Laboratory data

When Fe2O3 (γ, spinel type, bulk, collinear spins) is measured, the magnetic order is ferrimagnetic.
When Mn1.42Fe1.58O4 is measured, the magnetic order is ferrimagnetic.
Researchers measured CeAu2Si2 (I4/mmm, polycrystal, ThCr2Si2 type) and found that its magnetic order is antiferromagnetic.
Researchers measured Eu6C60 (polycrystal, bcc) and found that its magnetic order is ferromagnetic.
Researchers measured EuTiO3 (cubic) and found that its magnetic order is antiferromagnetic.
Researchers measured V6O11 and found that its magnetic order is antiferromagnetic.
Researchers measured Fe (γ, first-kind AF structure, tetragonally distorted phase) and found that its magnetic order is antiferromagnetic.
Researchers measured UO2 (Fm-3m, fluorite, type I) and found that its magnetic order is antiferromagnetic.
Researchers measured Mn2O3 (β (braunite)) and found that its magnetic order is antiferromagnetic.
When Fe3Sn (hexagonal) is measured, the magnetic order is ferromagnetic.
Researchers measured (Fe0.93Mo0.07)0.8B0.1P0.1 (amorphous) and found that its magnetic order is ferromagnetic.
When Pb0.2716Sn0.6984Mn0.03Te (p-type, hole concentration above about 3E20 per cm3) is measured, the magnetic order is ferromagnetic.
When Ba3Fe2TeO9 (hexagonal perovskite) is measured, the magnetic order is ferrimagnetic.
When Pr2Fe14B (tetragonal) is measured, the magnetic order is ferromagnetic.
When TlSr2Ca0.4Tb0.6Cu2O7 (Tb ordering, coexists with superconductivity) is measured, the magnetic order is antiferromagnetic.
When GdPt2 (Laves phase) is measured, the magnetic order is ferromagnetic.
Researchers measured CrPt (P4/mmm, CuAuI type, atomically ordered) and found that its magnetic order is antiferromagnetic.
When Eu (helical) is measured, the magnetic order is antiferromagnetic.
When FePd (P4/mmm, CuAu type, ordered state) is measured, the magnetic order is ferromagnetic.
When NaVS2 (type II) is measured, the magnetic order is antiferromagnetic.
Researchers measured BiFeO3 (G-type) and found that its magnetic order is antiferromagnetic.
When BaLaFeO4 (I4/mmm, K2NiF4 type) is measured, the magnetic order is antiferromagnetic.
When Ce0.85La0.15Ru2Si2 is measured, the magnetic order is antiferromagnetic.
When CoZn is measured, the magnetic order is ferromagnetic.
Researchers measured RbMnF4 (powder) and found that its magnetic order is antiferromagnetic.
When MnZn3 (ordered hexagonal, metastable, annealed at 370 K after quenching) is measured, the magnetic order is ferromagnetic.
Researchers measured MnF2 (P42/mnm, rutile, spins along c, no canting) and found that its magnetic order is antiferromagnetic.
When MnO2 (tetragonal, rutile-related) is measured, the magnetic order is antiferromagnetic.
Researchers measured Fe0.65Mn0.35 (γ) and found that its magnetic order is antiferromagnetic.
Researchers measured Cr2O3 (R-3c, corundum type, spins along [001]) and found that its magnetic order is antiferromagnetic.
Researchers measured Er (P63/mmc, hcp, conical, helical basal-plane component) and found that its magnetic order is ferromagnetic.
Researchers measured C10MoCl5 (first-stage graphite intercalation compound) and found that its magnetic order is ferromagnetic.